formula	defect level above the valence band (lab-measured) [eV]
CdTe (acceptor, for Cd vacancy)	0.15
Si (double donor, substitutional, average of measurements, for Pt)	0.08
GaN (Fe3+/Fe2+ charge transfer level, Ga site, for Fe)	2.86
Ga2O3 (C2/m, film, β, shallow acceptor, activation energy, oxygen annealed, for Ga vacancy-O vacancy complex)	0.17